## UN1.59 (298 K)
Experimental results
standard entropy: 15.54 cal/(mol K)

## Se (gray, 298.16 K)
Experimental results
standard entropy: 10 cal/(mol K)